Experiment gives Sr2IrO4 (I41/a, canted antiferromagnet) a Néel temperature of 224 K.
Experiment gives MnNiSi0.2Ge0.8 (powder, orthorhombic Co2P type, in 6 kOe field; ferromagnetic below 158 K) a Néel temperature of 370 K.
Experiments find that CrSBr (exfoliated bilayer flake) has a Néel temperature of 136 K.
Experiments find that Ce (cph) has a Néel temperature of 12.5 K.
Experiments find that Mn (complex magnetic structure) has a Néel temperature of 96 K.
Experiment gives CeIn3 (cubic, approximate) a Néel temperature of 10 K.
Experiments find that PrNi2B2C (weak ferromagnetism reported from 4 to 15 K) has a Néel temperature of 4 K.
Experiments find that TbCo0.3Al1.7 has a Néel temperature of 26 K.
Experiment gives HoVO3 (distorted perovskite, V sublattice, onset of weak ferromagnetism) a Néel temperature of 110 K.
Experiments find that UOSe (tetragonal) has a Néel temperature of 90 K.
Experiments find that Mn3GaN0.4 (perovskite, on cooling, first-order transition) has a Néel temperature of 531 K.
Experiments find that NdB4 (P4/mbm, UB4 type) has a Néel temperature of 7 K.
Experiments find that CeOs2Al10 (polycrystal, magnetic phase transition T0, antiferromagnetic order proposed) has a Néel temperature of 28.5 K.
Experiments find that FeO (wustite, bulk) has a Néel temperature of 185 K.
Experiments find that YbFeO3 (perovskite) has a Néel temperature of 632 K.
Experiments find that CrSb (P63/mmc, NiAs type, first-order transition) has a Néel temperature of 718 K.
Experiments find that Er (c-axis component orders (CAM); basal plane component orders at 53 K) has a Néel temperature of 80 K.
Experiment gives GdMn2Ge2 (Mn sublattice; ferromagnetic at low temperature) a Néel temperature of 365 K.
Experiment gives DyCrO3 (Cr sublattice ordering) a Néel temperature of 146.4 K.
Experiment gives EuPt4Ge12 (Im-3, filled skutterudite, uppermost of three transitions) a Néel temperature of 1.78 K.
Experiment gives RbFeF3 (from ordered moment near transition) a Néel temperature of 100.53 K.
Experiments find that Cr2O3 (corundum structure) has a Néel temperature of 306 K.
Experiment gives Fe2O3 (R-3c, hematite (α), weakly ferromagnetic or antiferromagnetic) a Néel temperature of 955 K.
Experiment gives Er (paramagnetic to antiferromagnetic, approximate) a Néel temperature of 84 K.